Researchers measured MgAl2O4 (spinel, from elastic constants, elastic) and found that its Debye temperature is 884 K.
Researchers measured Ce (P63/mmc, dhcp) and found that its Debye temperature is 146 K.